Measured properties

- SiC (F-43m, 3C): elastic constant C44 (measured) 251 GPa
- Co (hcp): elastic constant C44 (measured) 75.5 GPa